Measured properties

As measured, BP is found to have a zone-centre TO phonon of 98.8 meV. As measured, Ga0.84In0.16Sb (polycrystal, 300 K) is found to have a zone-centre TO phonon of 27.8 meV. As measured, PbS (Fm-3m, rock-salt, 4 K) is found to have a zone-centre TO phonon of 8.1 meV. BN (F-43m, zincblende) was studied experimentally, and its zone-centre TO phonon equals 130.9 meV. GaN (P63mc, wurtzite, A1 (TO parallel)) was studied experimentally, and its zone-centre TO phonon equals 66.1 meV. SrO was studied experimentally, and its zone-centre TO phonon equals 26.4 meV. As measured, Ga0.79Al0.21As (GaAs-like mode, 300 K) is found to have a zone-centre TO phonon of 32.37 meV. As measured, CdSe (P63mc, wurtzite, 4 K) is found to have a zone-centre TO phonon of 20.5 meV. Ga0.40In0.60P0.15As0.85 (F-43m, zincblende, TO2 mode of alloy) was studied experimentally, and its zone-centre TO phonon equals 28 meV. InN (P63mc, wurtzite) was studied experimentally, and its zone-centre TO phonon equals 59.3 meV. As measured, ZnS (cubic) is found to have a zone-centre TO phonon of 34.3 meV. As measured, CuCl (F-43m, zincblende, 4 K) is found to have a zone-centre TO phonon of 20.2 meV. ZnO (A1) was studied experimentally, and its zone-centre TO phonon equals 46.7 meV. As measured, PbS is found to have a zone-centre TO phonon of 8.2 meV. Ga0.47In0.53As (F-43m, zincblende) was studied experimentally, and its zone-centre TO phonon equals 28 meV. GaAs (F-43m, zinc blende, 300 K) was studied experimentally, and its zone-centre TO phonon equals 33.3 meV.